{"formula": "Pb(Zn0.3333Nb0.6667)0.92Ti0.08O3 (along [001] poling axis, constant stress, multidomain, along [001], 298 K)", "source": "experimental", "static permittivity": 7700}